Experimental results

According to lab measurements, HgTe (film, with CdTe, 300 K) has a size of the valence band offset of 480 meV.

In the laboratory, Si0.75Ge0.25 (film, strained, on unstrained Si (y = 0), error 60 meV, with Si, Si0.75Ge0.25's edge is higher) shows a size of the valence band offset of 180 meV.

According to lab measurements, In0.15Ga0.85As (heavy-hole edge, strained superlattice on GaAs, with GaAs, In0.15Ga0.85As's edge is higher) has a size of the valence band offset of 50 meV.

According to lab measurements, InP (low temperature, 100 A single quantum well, with In0.66Ga0.34As0.755P0.245, In0.66Ga0.34As0.755P0.245's edge is higher) has a size of the valence band offset of 306 meV.